Measured properties

When Cu2Pd3Se4 (P21/c, jagueite, natural, slightly Ag-bearing) is measured, the density is 8.02 g/cm³.